composition	electron mass (experimental) [m_e]
InAs	0.025
CdAs2 (tetragonal, transverse)	0.58
PbSe (Fm-3m, rock-salt, band edge, L point, longitudinal)	0.07
Si (averaged value)	1.1
PbTe (300 K)	0.22
InSb (F-43m, zinc blende, conduction band minimum at Gamma)	0.015
Si (density-of-states, single valley)	0.34
CdS (isotropic)	0.2
AgCl (polaron mass)	0.43
InSb (negligible anisotropy)	0.014
BaSnO3 (film, 9e+19 carriers per cm³, La-doped, heteroepitaxial on SrTiO3)	0.35
GaSb (F-43m, zinc blende)	0.041
ZnO	0.29
InAs (conductivity (motion) effective mass)	0.023
Si (density-of-states, single valley, derived from measured masses)	0.33
GaAs (band-edge mass, conduction band minimum, 28 K)	0.067
InAs (4.2 K)	0.026
PbTe (2e+18 carriers per cm³, n-type, apparent Faraday mass assuming spherical energy surfaces, 300 K)	0.13
KCl (polaron)	0.92
ZnTe	0.11
Ge (density-of-states, including 4 valleys)	0.56
Bi2Se3 (R-3m, conduction band at Gamma, in the basal plane)	0.12
InAs0.64Sb0.36 (polycrystal, 3.4e+16 carriers per cm³, 300 K)	0.013
AlSb (density-of-states)	0.39